Experimental results

compound & method & ordered moment [μB] \\
\hline
UPt3 (P63/mmc, Ni3Sn type, for U) & experiment & 0.02 \\
YTiO3 (powder, low temperature, for Ti) & experiment & 0.77 \\
Pt3Fe (for Fe, along [001]) & experiment & 3.4 \\
PrOs4Sb12 (field-induced antiferromagnetic moment in 8 T along [001], not zero-field order, for Pr, along [010], 0.25 K) & experiment & 0.025 \\